Laboratory data

- Sr3MgIrO6 (R-3c, polycrystal, K4CdCl6 type): Curie-Weiss temperature (measured) -6 K
- Gd2O3: Curie-Weiss temperature (measured) -17 K
- Nd (α, fit 290-500 K): Curie-Weiss temperature (measured) -15 K
- Ba2YOsO6 (Fm-3m, double perovskite): Curie-Weiss temperature (measured) -700 K
- CrCl2 (Pnnm): Curie-Weiss temperature (measured) -149 K
- K5V3F14 (chiolite type): Curie-Weiss temperature (measured) -77 K
- KCrS2: Curie-Weiss temperature (measured) 116 K
- NdP: Curie-Weiss temperature (measured) 11 K
- GdAl2: Curie-Weiss temperature (measured) 171.5 K
- MnCr2S3.5Se0.5 (Fd-3m, spinel): Curie-Weiss temperature (measured) -9 K
- CsNiF3 (fit 46-300 K with Van Vleck term, isotropic): Curie-Weiss temperature (measured) 17 K
- Gd2(SO4)3(H2O)8 (Curie-Weiss fit to paramagnetic susceptibility): Curie-Weiss temperature (measured) -0 K
- Ni(IO3)2(H2O)2: Curie-Weiss temperature (measured) -5 K
- (Ni0.92Fe0.08)79P13B8 (amorphous, from high-temperature susceptibility, corrected for Ni79P13B8 matrix): Curie-Weiss temperature (measured) 133 K
- NdOs4P12 (filled skutterudite, Curie-Weiss fit below 50 K): Curie-Weiss temperature (measured) 1 K
- RbFeCl3 (fit above 105 K, along c): Curie-Weiss temperature (measured) -18 K